Q: What static permittivity has been measured for AlN (film, at about 2 GHz, c-axis textured film, along c)?
A: 10.

Task: give the experimental result for NiNb2O6 (5-500 kHz, along c, 298 K).
Answer: static permittivity 31

Task: give the experimental result for Ba8Ta6ZnO24 (ceramic, microwave frequency).
Answer: static permittivity 29

Task: give the experimental result for KNO3 (orthorhombic, along c, 298 K).
Answer: static permittivity 5

Task: give the experimental result for SrY0.5Ta0.5O3 (ceramic, microwave frequency).
Answer: static permittivity 28

Task: give the experimental result for SrLaAlO4 (tetragonal, K2NiF4 type, one of two listed values).
Answer: static permittivity 17

Task: give the experimental result for FeO (at 2 MHz, 298 K).
Answer: static permittivity 14

Task: give the experimental result for (Pb0.93La0.07)(Zr0.82Ti0.18)O3 (manganese doped).
Answer: static permittivity 2130

Q: What static permittivity has been measured for BaZn2Ti4O11 (ceramic, microwave frequency, sintered at 1200 C)?
A: 30.

Q: What static permittivity has been measured for Na0.75Cd0.125NbO3 (ceramic, poled piezoelectric ceramic, eps33 along poling axis)?
A: 2000.

Task: give the experimental result for SiO2 (quartz, along c, 303 K).
Answer: static permittivity 4.6

Task: give the experimental result for Sr(Dy0.5Nb0.5)O3 (ceramic, at microwave frequency).
Answer: static permittivity 33

Task: give the experimental result for ZnTa2O6 (ceramic, 298 K).
Answer: static permittivity 38

Q: What static permittivity has been measured for HCl (solid, 97 K)?
A: 2.9.

Task: give the experimental result for SiC (P63mc, 4H, along c, 298 K).
Answer: static permittivity 10

Q: What static permittivity has been measured for LiTaO3 (clamped, in the basal plane)?
A: 43.

Q: What static permittivity has been measured for Ca0.5Sr0.5Ti0.5(Mg0.3333Nb0.6667)0.5O3 (ceramic, microwave frequency)?
A: 60.

Task: give the experimental result for HIO3 (α, neither constant stress nor constant strain, along a).
Answer: static permittivity 7.5

Task: give the experimental result for Ba4.5Nd7Bi2Ti18O54 (ceramic, microwave).
Answer: static permittivity 112

Q: What static permittivity has been measured for Ba4(Pr0.4Sm0.6)9.333Ti17.25GaO54 (ceramic, orthorhombic tungsten bronze, at microwave frequency)?
A: 78.

Q: What static permittivity has been measured for Y3Al0.5Fe4.5O12 (garnet)?
A: 16.

Q: What static permittivity has been measured for Ca2La4Ti5O18 (at microwave frequency)?
A: 45.

Q: What static permittivity has been measured for KNbO3 (orthorhombic, unclamped, along axis 1, 298 K)?
A: 160.

Task: give the experimental result for Mg4Ta2O9 (ceramic, at microwave frequency).
Answer: static permittivity 14

Q: What static permittivity has been measured for Na0.5Bi4.5Ti4O15 (ceramic, 0.1 Mn-doped, ordinarily fired, poled, eps33 at constant stress)?
A: 140.

Task: give the experimental result for La4NdCrTi3O15 (ceramic, at 4.7 GHz).
Answer: static permittivity 36

Q: What static permittivity has been measured for LiNbO3 (clamped, 36° Y-cut, along 36° rotated Y)?
A: 39.

Task: give the experimental result for CdSe (P63mc, wurtzite, in the basal plane, 300 K).
Answer: static permittivity 9.3

Task: give the experimental result for ZnO.
Answer: static permittivity 9.3

Q: What static permittivity has been measured for ZnO (constant stress (unclamped), along c)?
A: 11.

Q: What static permittivity has been measured for Bi0.7Na0.3Ti0.6Ni0.2Zr0.2O3 (film, perovskite, at 100 kHz, 2% Mn-doped, relaxor film on LaNiO3/Ni foil, 298 K)?
A: 394.

Q: What static permittivity has been measured for Bi6Ti5TeO22 (ceramic, at microwave frequency)?
A: 350.